Values from experiment

According to lab measurements, CePdIn (P-62m, Fe2P type, Curie-Weiss fit above 100 K, same along a and c, for Ce) has an effective paramagnetic moment of 2.6 μB.
According to lab measurements, K2VF6 (for V) has an effective paramagnetic moment of 1.8 μB.
In the laboratory, Co3Mo3C (η-carbide type, for Co) shows an effective paramagnetic moment of 2.5 μB.
In the laboratory, Bi1.6Cr0.8Nb1.6O7 (Fd-3m, pyrochlore, constant over this range; oxygen content 7-δ, for Cr, 20 to 100 K) shows an effective paramagnetic moment of 3.5 μB.
According to lab measurements, CrOF3 (for Cr, 298 K) has an effective paramagnetic moment of 1.8 μB.
According to lab measurements, Y3Fe5O12 (amorphous, twin-roller quenched, for Fe) has an effective paramagnetic moment of 4.4 μB.
In the laboratory, K2CoFe(CN)6 (from susceptibility at one temperature, for Co, 293 K) shows an effective paramagnetic moment of 4.9 μB.
According to lab measurements, UPt2Ge2 (P4/nmm, CaBe2Ge2 type, for U) has an effective paramagnetic moment of 2.9 μB.
In the laboratory, Ho2O3 (for Ho, 298 K) shows an effective paramagnetic moment of 10 μB.
According to lab measurements, Er0.7Pr0.3 (polycrystal, average per rare-earth atom) has an effective paramagnetic moment of 8.2 μB.
According to lab measurements, BrF2PdF4 (for Pd, 294 K) has an effective paramagnetic moment of 2.2 μB.
According to lab measurements, DyCo2Si2 (I4/mmm, for Dy) has an effective paramagnetic moment of 10 μB.
According to lab measurements, Co0.75Zn0.25Al2O4 (Fd-3m, spinel, for Co) has an effective paramagnetic moment of 3.9 μB.
In the laboratory, DyRu2Ge2 (for Dy) shows an effective paramagnetic moment of 10 μB.
In the laboratory, NiI2 (R-3m, CdCl2 type, for Ni) shows an effective paramagnetic moment of 3.2 μB.
According to lab measurements, CuCl2 (for Cu, 300 K) has an effective paramagnetic moment of 1.8 μB.